compound & method & gap (negative if inverted) [eV] \\
\hline
HgSe (F-43m, zinc blende, 80 K) & experiment & -0.2 \\